Measured properties

compound, source, Néel temperature [K]
FeCl2, measured, 24
RbMg0.18Mn0.82Cl3, measured, 78
CsCoCl3 (upper of two magnetic transitions), measured, 21
BaMnF4 (approximate), measured, 25
"Pr (polycrystal, dhcp, sample dependent; no magnetic order found in single crystals)", measured, 25
Ca2Fe1.5Al0.5O5, measured, 568
"RbCoCl3 (57Fe-doped, upper transition)", measured, 28